compound, source, electron mass [m_e]
"HgTe0.5Se0.5 (F-43m, polycrystal, 1.1e+18 carriers per cm³, zincblende, 373 K)", experimental, 0.032
"Ge (L minimum, transverse)", experimental, 0.082